Experimental results

## TlCl (Pm-3m, CsCl type, 1.5 K)
Measured results
static permittivity: 37.6